Reported measurements

[measured] NiAsS (at 625 nm, gersdorffite, natural mineral, mean of measurements, in air): reflectance = 46 %
[measured] FeS2 (Pnnm, polycrystal, at 625 nm, marcasite, mean over grains, unpolarised, in air): reflectance = 48 %